Measured properties

Q: What refractive index has been measured for CaSO4 (at 589 nm, α-anhydrite III, least principal value)?
A: 1.501.

Task: give the experimental result for K2TiSi6O15 (at 589 nm, davanite, least principal value).
Answer: refractive index 1.623

Q: What refractive index has been measured for PbFe2(AsO4)2(OH)2 (at 589 nm, carminite, natural mineral, Mapimi, greatest principal value)?
A: 2.08.

Task: give the experimental result for ZnGeN2 (film, at 632.8 nm, TM guided mode, assumed to be n_y, in the basal plane).
Answer: refractive index 2.34

Q: What refractive index has been measured for CeO2 (film, evaporated film)?
A: 2.3.

Task: give the experimental result for AlBe(OH)SiO4 (at 589 nm, euclase, middle principal value).
Answer: refractive index 1.658

Task: give the experimental result for TiO2 (I41/amd, at 598 nm, anatase, in the basal plane, 298 K).
Answer: refractive index 2.561

Task: give the experimental result for Al2(PO4)(VO4)(H2O)6 (P2/m, at 589 nm, metaschoderite, middle principal value).
Answer: refractive index 1.604

Q: What refractive index has been measured for SiO2 (amorphous, at 10600 nm)?
A: 2.184.

Task: give the experimental result for GaSb (at 3000 nm).
Answer: refractive index 3.6

Q: What refractive index has been measured for CeO2 (at 600 nm)?
A: 2.464.

Q: What refractive index has been measured for H2O (P63/mmc, at 589 nm, hexagonal ice, along c)?
A: 1.3105.

Task: give the experimental result for CuCl2(H2O)2 (at 589 nm, orthorhombic, least principal value).
Answer: refractive index 1.644

Q: What refractive index has been measured for Ca2Mg5Si8O22(OH)2 (C2/m, at 589 nm, tremolite, greatest principal value)?
A: 1.634.

Task: give the experimental result for AlO(OH) (at 589 nm, diaspore, single value).
Answer: refractive index 1.72

Q: What refractive index has been measured for CaZrSi2O7 (at 589 nm, greatest principal value)?
A: 1.738.

Task: give the experimental result for CeO2 (film, at 550 nm).
Answer: refractive index 2.42

Task: give the experimental result for BaTiO3 (at 632.8 nm, 4mm, in the basal plane).
Answer: refractive index 2.412

Q: What refractive index has been measured for CaB6O10(H2O)4 (P21/c, at 589 nm, nobleite, greatest principal value)?
A: 1.554.

Task: give the experimental result for ZnSe (at 10600 nm, Irtran 4).
Answer: refractive index 2.4034

Q: What refractive index has been measured for Ca4Al2Fe2O10 (at 671 nm, brownmillerite, greatest principal value)?
A: 2.04.

Task: give the experimental result for Ag (film, at 550 nm).
Answer: refractive index 0.06

Task: give the experimental result for CdSe (at 713 nm).
Answer: refractive index 2.856

Q: What refractive index has been measured for GaP (F-43m, at 2120 nm, zincblende)?
A: 3.035.